Measured properties

According to lab measurements, K4Mn(CN)6(H2O)3 (low-spin, for Mn) has an effective paramagnetic moment of 2.2 μB.

In the laboratory, Eu (Im-3m, bcc, for Eu, 298 K) shows an effective paramagnetic moment of 8.48 μB.

According to lab measurements, FeSn2 (I4/mcm, for Fe) has an effective paramagnetic moment of 3.36 μB.

According to lab measurements, GdInCu4 (for Gd) has an effective paramagnetic moment of 8.15 μB.

According to lab measurements, Yb2Pd3Ge5 (Ibam, polycrystal, U2Co3Si5 type, approximate, nearly divalent Yb, modified Curie-Weiss fit, for Yb) has an effective paramagnetic moment of 0.8 μB.

According to lab measurements, UGa2 (P6/mmm, polycrystal, AlB2 type, for U) has an effective paramagnetic moment of 3.6 μB.

In the laboratory, YbFeO3 (Pnma, for Yb) shows an effective paramagnetic moment of 4.5 μB.

According to lab measurements, Fe(H2O)6(NH4)2(SO4)2 (for Fe) has an effective paramagnetic moment of 5.3 μB.